Values from experiment

| formula | formation enthalpy [kJ/mol], measured |
|---|---|
| Pb3O2Br2 (Pnma) | -738.06 |
| Mn2SiO4 (tephroite, 298 K) | -1734 |
| Hg2Cl2 (298 K) | -265.37 |
| Ti5Si3 (298 K) | -618.7 |
| BaCl2(H2O)2 (298.15 K) | -1461.7 |
| ZnSiO3 (298 K) | -1263 |
| SnCl2 | -336 |
| CaS (oldhamite, 298 K) | -478.1 |
| InI3 (298 K) | -238 |
| Na2O (α, cubic, 298 K) | -418 |
| CsH | -56 |
| Ca4Fe2(SO4)(OH)12(H2O)6 (298 K) | -7663 |
| UO2 (uraninite, cubic, 298 K) | -1084 |
| ZnSO4(H2O) (monoclinic, 298 K) | -1301.5 |
| NbSi2 (hexagonal) | -138.2 |
| Si3N4 (P63, β) | -852 |
| Tb2(SeO3)3(H2O)8 (amorphous, octahydrate, water content assumed, 298 K) | -5156.1 |
| KHgBr3 | -550.2 |
| MgAl2O4 (spinel, 298 K) | -2300.3 |
| Mn2O3 (298 K) | -959.8 |
| Na2O (298 K) | -431 |
| MgSiO3 (enstatite, 298 K) | -1547.8 |
| CoAl | -110 |
| Sb2O3 (valentinite, 298.15 K) | -708.6 |